Measured properties

- PbS (conductivity (electric-susceptibility) mass, doped samples, 77 K): electron mass (measured) 0.1 m_e
- GaSb (averaged effective mass): electron mass (measured) 0.042 m_e
- ZnSe (cubic, band mass without polaron enhancement): electron mass (measured) 0.13 m_e
- Ga0.47In0.53As (approximate): electron mass (measured) 0.04 m_e
- InSb (F-43m, zincblende, band edge, 0 K): electron mass (measured) 0.014 m_e
- Si (average mass, 298 K): electron mass (measured) 0.26 m_e
- Sn (α): electron mass (measured) 0.024 m_e
- InSb (isotropic, approximate): electron mass (measured) 0.014 m_e